Values from experiment

Experiments find that Pt0.798Ir0.202 (annealed, composition converted from wt%, 273.15 K) has a Vickers hardness of 190 kgf/mm².
Experiments find that B4C (ceramic, commercial sintered ceramic, density 2.5 g/cm3) has a Vickers hardness of 3200 kgf/mm².
Experiment gives Pt (polycrystal, annealed rod, before machining) a Vickers hardness of 45 kgf/mm².
Experiment gives Mo0.417W0.583 (77 K) a Vickers hardness of 550 kgf/mm².
Experiments find that Ag (film, electrodeposited, annealed 2 h at 400 to 800 C, approximate) has a Vickers hardness of 40 kgf/mm².
Experiment gives Al2O3 (R-3c, ceramic, corundum, microhardness, sintered or hot-pressed) a Vickers hardness of 2800 kgf/mm².
Experiments find that Dy (polycrystal, as cast, 298 K) has a Vickers hardness of 55 kgf/mm².
Experiment gives Rh0.57Pt0.43 (Fm-3m, 30 g load, natural grain) a Vickers hardness of 165 kgf/mm².
Experiments find that VN (Fm-3m, B1) has a Vickers hardness of 1560 kgf/mm².
Experiment gives TiC a Vickers hardness of 3170 kgf/mm².
Experiments find that Mn has a Vickers hardness of 1000 kgf/mm².
Experiments find that Pt0.442Rh0.558 (298 K) has a Vickers hardness of 130 kgf/mm².